Reported measurements

GaAs (for Cu) was studied experimentally, and its defect level above the valence band equals 400 meV. As measured, SiC (F-43m, 3C, acceptor, Si site, for B) is found to have a defect level above the valence band of 350 meV. As measured, CuInSe2 (film, p-type film, for Se vacancy) is found to have a defect level above the valence band of 93 meV. InP (acceptor, P site, for C) was studied experimentally, and its defect level above the valence band equals 41.3 meV. As measured, GaAs (film, acceptor, approximate value, for Mg, 4 K) is found to have a defect level above the valence band of 28 meV. ZnTe (acceptor, for P) was studied experimentally, and its defect level above the valence band equals 63.5 meV. As measured, GaP (acceptor, for Cd) is found to have a defect level above the valence band of 102.9 meV. As measured, Si (acceptor, for In) is found to have a defect level above the valence band of 155 meV. As measured, FeSi2 (Cmce, β, acceptor, Fe site, first of two levels, for Cr) is found to have a defect level above the valence band of 75 meV. GaAs (acceptor, Ga site, ionization energy of neutral Be, for Be) was studied experimentally, and its defect level above the valence band equals 27.88 meV. Ge (acceptor, for B) was studied experimentally, and its defect level above the valence band equals 10.6 meV. GaAs (shallow acceptor, for Be) was studied experimentally, and its defect level above the valence band equals 29 meV.